Values from experiment

As measured, ZnS (film, infrared region, approximate) is found to have a refractive index of 2.2.
AlOOH (diaspore, average index) was studied experimentally, and its refractive index equals 1.72.
Na2Ni(SO4)2(H2O)4 (at 589 nm, nickelblödite, greatest principal value) was studied experimentally, and its refractive index equals 1.52.
As measured, CsTm(SO4)2(H2O)4 (P21/c, at 665 nm, greatest principal value) is found to have a refractive index of 1.556.
As measured, CaTiSiO5 (at 535 nm, titanite, middle principal value) is found to have a refractive index of 1.9316.
LiTaO3 (at 632.8 nm, along c, 293 K) was studied experimentally, and its refractive index equals 2.1815.
NaCl (visible spectrum) was studied experimentally, and its refractive index equals 1.54.
Sb2Te3 (trigonal) was studied experimentally, and its refractive index equals 9.
As measured, Hf (at 2384 nm, along c) is found to have a refractive index of 1.48.
As measured, Mn2P2O7 (C2/m, at 589 nm, greatest principal value) is found to have a refractive index of 1.71.
KBr (Fm-3m, at 656 nm, rock-salt) was studied experimentally, and its refractive index equals 1.5547.
As measured, LiAlSiO4 (at 589 nm, least principal value) is found to have a refractive index of 1.575.